{"formula": "Zn", "source": "measured", "melting point [°C]": 420}
{"formula": "BiF3", "source": "measured", "melting point [°C]": 725}
{"formula": "As2O3 (Fd-3m, arsenolite)", "source": "measured", "melting point [°C]": 274}
{"formula": "MnB2 (P6/mmm, hexagonal)", "source": "measured", "melting point [°C]": 1990}
{"formula": "Ce2Zr2O7 (Fd-3m, pyrochlore, in hydrogen)", "source": "measured", "melting point [°C]": 2300}
{"formula": "AgNO3", "source": "measured", "melting point [°C]": 208}
{"formula": "CaWO4", "source": "measured", "melting point [°C]": 1540}
{"formula": "Al2O3 (trigonal)", "source": "measured", "melting point [°C]": 2070}
{"formula": "Al", "source": "measured", "melting point [°C]": 658}
{"formula": "Se (grey)", "source": "measured", "melting point [°C]": 220}
{"formula": "Ca3(AsO4)2", "source": "measured", "melting point [°C]": 1460}
{"formula": "AgBiS2 (congruent)", "source": "measured", "melting point [°C]": 801}
{"formula": "CuGaS2 (incongruent)", "source": "measured", "melting point [°C]": 1250}
{"formula": "MnO", "source": "measured", "melting point [°C]": 1880}
{"formula": "Ti (β)", "source": "measured", "melting point [°C]": 1690}
{"formula": "S (β, monoclinic)", "source": "measured", "melting point [°C]": 119}
{"formula": "Ca0.97Yb0.03F2.03 (Fm-3m, ceramic, fluorite)", "source": "measured", "melting point [°C]": 1420}
{"formula": "Al3Ni (incongruent, equilibrium peritectic temperature)", "source": "measured", "melting point [°C]": 854}
{"formula": "La2S3", "source": "measured", "melting point [°C]": 2150}
{"formula": "Ag3AsS3 (R3c, proustite, congruent, synthetic)", "source": "measured", "melting point [°C]": 490}
{"formula": "PdSi", "source": "measured", "melting point [°C]": 900}
{"formula": "K2UO4", "source": "measured", "melting point [°C]": 1620}
{"formula": "Ca(NO3)2(H2O)4 (incongruent)", "source": "measured", "melting point [°C]": 43}
{"formula": "FeO", "source": "measured", "melting point [°C]": 1360}